Researchers measured AlN (ceramic, substrate ceramic) and found that its Young's modulus is 345 GPa.

When KBr is measured, the Young's modulus is 27 GPa.

When Al (polycrystal) is measured, the Young's modulus is 77 GPa.

Researchers measured Si3N4 (ceramic, density 3.2 g/cm3) and found that its Young's modulus is 241 GPa.

Researchers measured Ni75Si8B17 (amorphous, 298 K) and found that its Young's modulus is 78.4 GPa.

Researchers measured C (amorphous, film, a-C, approximate, hydrogen-free, considerable sp2 content, cathodic vacuum arc without filtering) and found that its Young's modulus is 360 GPa.

Researchers measured Cu (polycrystal, commercially pure C11000, 644 K) and found that its Young's modulus is 94.5 GPa.

Researchers measured Fe80P13C7 (amorphous) and found that its Young's modulus is 121.6 GPa.

Researchers measured SiC (beta, CVD) and found that its Young's modulus is 466 GPa.

When Ni (commercial-purity wrought nickel, 298 K) is measured, the Young's modulus is 207 GPa.

When AlN (hexagonal) is measured, the Young's modulus is 310 GPa.

Researchers measured Cd and found that its Young's modulus is 71 GPa.